Measured properties

Experiments find that LiNbO3 (trigonal 3m) has a piezoelectric coefficient d15 of 68 pC/N.
Experiments find that K0.45Na0.55NbO3 (ceramic, 298 K) has a piezoelectric coefficient d15 of 168 pC/N.
Experiments find that Pb(Zn0.33333Nb0.66667)0.955Ti0.045O3 (298 K) has a piezoelectric coefficient d15 of 140 pC/N.
Experiments find that BaTiO3 (tetragonal, 298 K) has a piezoelectric coefficient d15 of 392 pC/N.
Experiment gives (Pb0.85Nd0.10)(Ti0.99Mn0.01)O3 (ceramic, perovskite, poled, 298 K) a piezoelectric coefficient d15 of 80 pC/N.
Experiments find that Pb(Zn0.3183Nb0.6367)Ti0.045O3 has a piezoelectric coefficient d15 of 130 pC/N.
Experiment gives Li2B4O7 a piezoelectric coefficient d15 of 8.1 pC/N.
Experiments find that BaTiO3 (tetragonal, single-domain, 298 K) has a piezoelectric coefficient d15 of 587 pC/N.
Experiment gives (Pb0.855Nd0.11)(Ti0.94Mn0.02In0.04)O3 (ceramic, perovskite, poled, 298 K) a piezoelectric coefficient d15 of 86 pC/N.
Experiments find that Ag3SbS3 (pyrargyrite) has a piezoelectric coefficient d15 of 32 pC/N.
Experiments find that SrBi2Nb1.9V0.1O9 (ceramic, hot-forged, grain-oriented, poled) has a piezoelectric coefficient d15 of 25 pC/N.
Experiment gives CdS a piezoelectric coefficient d15 of -14 pC/N.